composition	melting point (lab-measured) [°C]
NaNbCl6 (melts with decomposition)	430
NiMoO4	1275
HfCl4 (under its own vapour pressure)	432
Li2CdGeS4 (orthorhombic)	892.2
MnTiO3	1359
B4C (mean value)	2450
K2WO4	928
NbB2 (hexagonal)	3050
W2C (hexagonal, listed as melting or decomposition)	2860
Li	180
ZnTe (cubic)	1292
B4C (rhombohedral)	2450
Mg2Ca	714
Al2O3 (R-3c, corundum (ruby), ruby, about 0.05% Cr)	2040
SeF6 (under pressure, sublimes at 1 atm)	-34.7
KBr2I	58
Cu (commercial purity, electrolytic tough pitch)	1083
Cs2MnCl4	538
CaCl2(H2O)6	29.4
NaCN	561.7
P(CN)3	199
Pt0.9078Ru0.0922	1813
LuCl3(H2O)6	150
Pb5TeO8 (monoclinic, incongruent)	828